Laboratory data

composition	optical gap (measured) [eV]
NiO (film, passive film on the metal, photocurrent spectroscopy)	3.43